Reported measurements

C (graphite) | measured | linear thermal expansion coefficient 3.8 10⁻⁶/K